Laboratory data

formula, source, refractive index
"Na3AlF6 (P21/c, at 589 nm, cryolite, monoclinic)", experimental, 1.338
"Ca2Mg5Si8O22(OH)2 (at 589 nm, tremolite, mean index, natural asbestos fibre)", experimental, 1.61
"Na5P3O10 (at 589 nm, middle principal value)", experimental, 1.478
"LiB3O5 (Pna21, at 1064 nm, orthorhombic, middle principal value)", experimental, 1.591
SnSe2 (in the basal plane), experimental, 3.26
"CuFe2(OH)2(PO4)2(H2O)4 (at 589 nm, least principal value)", experimental, 1.703
"Mg5Fe2Si8O22F2 (at 589 nm, middle principal value)", experimental, 1.613
"KAlSi3O8 (at 589 nm, orthoclase, average index)", experimental, 1.53
"VOSO4(H2O)5 (at 589 nm, minasragrite, biaxial crystal)", experimental, 1.536
"Bi2O3 (at 589 nm, monoclinic)", experimental, 2.45
TlBr, experimental, 2.371
"CsBr (at 27300 nm, 300 K)", experimental, 1.6203
"Al2.4Si0.6O4.8 (Pbam, at 589 nm, mullite (2:1), greatest principal value)", experimental, 1.663
"Ca2Zn(AsO4)2(H2O)2 (at 589 nm, greatest principal value)", experimental, 1.72
"KAlSi3O8 (at 589 nm, microcline, single mean value for anisotropic crystal)", experimental, 1.53
BaF2 (emission peak 310 nm), experimental, 1.5
"Fe2SiO4 (Pnma, at 589 nm, fayalite (olivine), least principal value)", experimental, 1.827
"Fe2(OH)2(SO4)2(H2O)7 (at 589 nm, hohmannite, greatest principal value)", experimental, 1.655
"BaTiO3 (at 546 nm, tetragonal (4mm), in the basal plane)", experimental, 2.437
"Pb3(OH)2(CO3)2 (at 589 nm, hydrocerussite, along c)", experimental, 1.94
"Al4(OH)8Si4O10 (Cc, at 589 nm, kaolinite, least principal value)", experimental, 1.561
"Si (infrared, long-wavelength limit, 300 K)", experimental, 3.42
"FeSi2 (film, at 1549.8 nm, β, orthorhombic, epitaxial on Si)", experimental, 6.42
"Sr0.65Ba0.35Nb2O6 (at 633 nm, along c)", experimental, 2.28
"ZrO2 (film, optical coating)", experimental, 2.1
"Y3Al5O12 (Ia-3d, at 1064 nm, garnet, doped with 1.4e20 cm-3 Nd3+, 300 K)", experimental, 1.82
"TiO2 (at 589 nm, tetragonal, along c)", experimental, 2.903
NaBr (at 589 nm), experimental, 1.642
"Ca4Al6O12F2 (at 589 nm, hexagonal, along c)", experimental, 1.618
"NaHIO3(OH)3(H2O) (at 1060 nm, along c, 298 K)", experimental, 1.644
"MgF2 (at 300 nm, in the basal plane)", experimental, 1.393
"CaB2O4(H2O)4 (at 589 nm, frolovite, middle principal value)", experimental, 1.572